Experimental results

Experiments find that ZrRh3 (Pm-3m, Cu3Au type) has a unit cell of a = 3.927 Å.
Experiments find that Ta3Br5O2 (powder, orthorhombic) has a unit cell of a = 8.168 Å, b = 14.748 Å, c = 6.733 Å.
Experiments find that Cu5FeS4 (metastable bornite, cubic, 298 K) has a unit cell of a = 10.94 Å.
Experiment gives GdB2 (P6/mmm, AlB2 type) a unit cell of c = 3.94 Å.
Experiment gives AlN (P63mc, wurtzite, bulk) a unit cell of a = 3.111 Å.
Experiment gives Cr3Ni2 (P42/mnm, tetragonal) a unit cell of a = 8.82 Å, c = 4.58 Å.
Experiment gives Tl4HfTe4 (R-3) a unit cell of a = 14.594 Å, c = 14.142 Å.
Experiment gives Cs3As2Cl9 (K7_3 type) a unit cell of a = 7.38 Å, c = 8.93 Å.
Experiments find that C2.05FH0.18 (first-stage, hexagonal) has a unit cell of a = 2.464 Å.
Experiments find that FeS (P63/mmc, B8 type) has a unit cell of a = 3.43 Å, c = 5.79 Å.
Experiment gives Ni(OH)Cl (R-3m, C19 type) a unit cell of a = 3.26 Å.
Experiments find that La10Si5.5Al0.5O26.75 (P63/m, ceramic, apatite, 298 K) has a unit cell of a = 9.716 Å, c = 7.212 Å.
Experiment gives CuInP2Se6 (trigonal) a unit cell of a = 6.395 Å.
Experiments find that CaAl4 (I4/mmm, D1_3) has a unit cell of a = 4.353 Å, c = 11.07 Å.
Experiments find that Ta2H (tetragonal) has a unit cell of a = 3.38 Å, c = 3.41 Å.
Experiment gives Zn3(PO4)2(H2O)4 (hopeite) a unit cell of a = 10.607 Å, b = 18.3 Å, c = 5.028 Å.
Experiment gives Cd3Sb2 (orthorhombic) a unit cell of a = 8.4 Å, b = 7.89 Å, c = 12 Å.
Experiments find that BaTiO3 has a unit cell of a = 3.992 Å, c = 4.032 Å.
Experiment gives Ba (Im-3m, bcc) a unit cell of a = 5.015 Å.
Experiment gives Ca(NH4)2(PO3OH)2(H2O) (mundrabillaite) a unit cell of a = 8.643 Å, b = 8.184 Å, c = 6.411 Å.
Experiment gives ZnPb(VO4)(OH) (descloizite) a unit cell of a = 7.58 Å, b = 9.41 Å, c = 6.06 Å.
Experiments find that Cs2.58Al21.81O34 (β-Al2O3) has a unit cell of a = 5.584 Å, c = 22.83 Å.
Experiments find that VO2 (P42/mnm, rutile, high-temperature, 573 K) has a unit cell of a = 4.558 Å, c = 2.866 Å.
Experiment gives Na6FeAl4Si8O26 (naujakasite) a unit cell of a = 15.025 Å, b = 7.991 Å, c = 10.486 Å.